[experimental] Cl2 (solid): melting point = -102.4 °C